Measured properties

According to lab measurements, InP (film, MOVPE layer, alkyl phosphorus source, approximate, 300 K) has an electron mobility of 3800 cm²/(V s).